Experimental results

- Fe3O4 (Fd-3m, magnetite, octahedral B site; slightly Co-doped (Co0.01Fe2.99O4), for Fe, 298 K): hyperfine field (experimental) 46 T
- Fe3C (film, cementite (θ), average of sites, laser-carburised iron surface, phase mixture, for Fe): hyperfine field (experimental) 21 T
- CoFe2O4 (Fd-3m, spinel, A site, for Fe): hyperfine field (experimental) 49 T
- Nd5Fe2B6 (for Fe, 4.2 K): hyperfine field (experimental) 2.4 T
- Fe2O3 (γ, for Fe, 298 K): hyperfine field (experimental) 50 T
- Eu3Fe5O12 (Ia-3d, garnet, Eu site, for Eu, 81 K): hyperfine field (experimental) 57 T
- Fe (Im-3m, film, α, sharp sextet, 18 nm thick laser-deposited film, for Fe): hyperfine field (experimental) 33 T
- (Fe0.9Ni0.1)4N (Pm-3m, powder, γ' perovskite-type, FeII site, for Fe, 4.2 K): hyperfine field (experimental) 24 T
- FeOOH (Pnma, goethite, very high crystallinity, for Fe, 4 K): hyperfine field (experimental) 51 T
- Au2Mn (for Au): hyperfine field (experimental) 160 T
- Fe2O3 (R-3c, hematite, for Fe, 295 K): hyperfine field (experimental) 52 T
- Fe2O3 (R-3c, hematite, weakly ferromagnetic state, highly crystalline, for Fe, 298 K): hyperfine field (experimental) 52 T
- MgFe2O4 (ceramic, A site, slow-cooled, extrapolated to 0 K, for Fe, 0 K): hyperfine field (experimental) 50 T
- FeOOH (Pnma, goethite (α), for Fe, 298 K): hyperfine field (experimental) 38 T
- Fe (dilute impurity in iron host, for Rh): hyperfine field (experimental) 56 T
- Nd1.5Y1.5Fe5O12 (garnet, for Nd): hyperfine field (experimental) 205 T
- BaFe12O19 (ceramic, 2b trigonal bipyramidal site, for Fe): hyperfine field (experimental) 41 T
- Pr2Fe17 (R-3m, Th2Zn17 type, 18h site, second of two inequivalent sextets, for Fe, 225 K): hyperfine field (experimental) 20 T
- Pr2Fe14B (4e site, for Fe, 298 K): hyperfine field (experimental) 28 T
- Nd5Fe2B6 (Fe 6c site, for Fe, 5 K): hyperfine field (experimental) 2.4 T
- Fe (interstitial-associated 57Co/57Fe probe, after electron irradiation at 77 K, for Fe): hyperfine field (experimental) 32 T
- GaV4S8 (powder, isotropic part only, for V, 1.4 K): hyperfine field (experimental) 0.5 T
- Fe3O3.995 (powder, magnetite, tetrahedral Fe3+ site, slightly oxygen-deficient, for Fe, 573 K): hyperfine field (experimental) 41 T
- Fe (dilute impurity in iron host, for Au): hyperfine field (experimental) 115 T
- FeOOH (lepidocrocite, first of two listed sextets, for Fe, 4.2 K): hyperfine field (experimental) 46 T
- Fe (dilute impurity in iron host, for Tl): hyperfine field (experimental) 18 T
- Fe (dilute impurity in iron host, for In): hyperfine field (experimental) 29 T
- BaCrFe11O19 (P63/mmc, magnetoplumbite, 2a site, for Fe, 298 K): hyperfine field (experimental) 50 T
- Fe0.886Co0.114 (powder, average field, ball-milled nanocrystalline, 12 wt% Co, for Fe, 300 K): hyperfine field (experimental) 35 T
- Fe2.12Mg0.81O4 (powder, maghemite, tetrahedral A site, for Fe, 20 K): hyperfine field (experimental) 51 T
- Fe0.69Al0.31OOH (Pnma, powder, goethite (α), synthetic, mean crystal diameter 74 nm along [111], for Fe, 4 K): hyperfine field (experimental) 49 T
- SrFe12O19 (P63/mmc, powder, magnetoplumbite, 4f1 site, for Fe, 298 K): hyperfine field (experimental) 49 T